Laboratory data

| compound | electron mobility [cm²/(V s)], experimental |
|---|---|
| SiC (P63mc, 6H, n-type, N-doped, annealed at 2300 C, 100 K) | 1800 |